Laboratory data

Q: What core-level binding energy has been measured for Cu3BiS3 (4d5/2, after surface cleaning, for Bi)?
A: 441.47 eV.

Task: give the experimental result for Tb (4s1/2, for Tb).
Answer: core-level binding energy 400 eV

Q: What core-level binding energy has been measured for Zr (3p3/2, for Zr)?
A: 331 eV.

Q: What core-level binding energy has been measured for ZnO (P63mc, film, wurtzite, 1s, lattice oxygen component, for O)?
A: 529 eV.

Task: give the experimental result for Sr3(VO4)2 (powder, V 2p3/2, for V).
Answer: core-level binding energy 516.6 eV

Q: What core-level binding energy has been measured for As (3p1/2, for As)?
A: 147 eV.

Q: What core-level binding energy has been measured for Mn2O3 (2p3/2, for Mn)?
A: 641.4 eV.

Task: give the experimental result for BiOCl (powder, 4f7/2, 2% Dy-doped, etched, for Bi).
Answer: core-level binding energy 159.09 eV

Q: What core-level binding energy has been measured for Cr2O3 (1s, C 1s at 284.8 eV, for O)?
A: 529.8 eV.

Q: What core-level binding energy has been measured for Pb2P2S6 (2s, C 1s at 285.0 eV, for S)?
A: 226.1 eV.

Task: give the experimental result for SiC (P63mc, 6H, 2p, approximate, slight sample charging, for Si).
Answer: core-level binding energy 101 eV

Task: give the experimental result for U (6p1/2, for U).
Answer: core-level binding energy 26 eV

Q: What core-level binding energy has been measured for RuO2 (rutile, 3d5/2, bulk component, for Ru)?
A: 280.75 eV.

Task: give the experimental result for FeS1.32Se0.11 (powder, Fe 2p, Fe2+ bonded to S2- component, for Fe).
Answer: core-level binding energy 707.1 eV

Q: What core-level binding energy has been measured for MnO (O 1s, for O)?
A: 529.2 eV.

Q: What core-level binding energy has been measured for K2SO4 (S 2p, for S)?
A: 168.9 eV.

Task: give the experimental result for TlBa2CaCu2O7 (3d5/2, for Ba).
Answer: core-level binding energy 778.8 eV

Q: What core-level binding energy has been measured for C (diamond, C 1s, for C)?
A: 285.2 eV.

Task: give the experimental result for Si (Si 2p, substrate under oxide film, for Si).
Answer: core-level binding energy 99.3 eV

Q: What core-level binding energy has been measured for B4.55C (R-3m, polycrystal, rhombohedral, B 1s, B-B bonded component, for B)?
A: 187.32 eV.

Task: give the experimental result for Cu2ZnSnS4 (film, 2p3/2, electrodeposited and sulfurized film, for Zn).
Answer: core-level binding energy 1022.3 eV

Q: What core-level binding energy has been measured for K3PO4 (1s, for O)?
A: 530.4 eV.

Task: give the experimental result for In2O3 (film, 3d3/2, in thermal oxide layer on CuInSe2, for In).
Answer: core-level binding energy 452.2 eV

Q: What core-level binding energy has been measured for PbO (4f7/2, for Pb)?
A: 139.2 eV.